Experiment gives ThO2 (thorianite, cubic) a density of 10.012 g/cm³.
Experiments find that Lu2SiO5 (C2/c, Ce-doped) has a density of 7.39 g/cm³.